Reported measurements

Measurements on GaN (P63mc, wurtzite, deep acceptor, for C) yield a defect level above the valence band of 0.9 eV.
Measurements on SiC (6H, acceptor, from fit to absorption band, for Al) yield a defect level above the valence band of 0.27 eV.
Measurements on Ge (donor, substitutional, for Au) yield a defect level above the valence band of 0.05 eV.
By experiment, one obtains for Si (for FeGa pair) a defect level above the valence band of 0.24 eV.
By experiment, one obtains for InSb (acceptor, electron-irradiated, tentative defect assignment, for In vacancy-interstitial pair) a defect level above the valence band of 0.04 eV.
By experiment, one obtains for GaAs (film, hole trap from lattice mismatch, DLTS activation energy, for dislocation) a defect level above the valence band of 0.58 eV.
By experiment, one obtains for GaAs (acceptor, Ni2+/Ni3+ level, Ga site, for Ni) a defect level above the valence band of 0.2 eV.
Measurements on Si (shallower hole emission level, next-nearest-neighbour pair, for Fe-Al pair (interstitial Fe, substitutional Al)) yield a defect level above the valence band of 0.13 eV.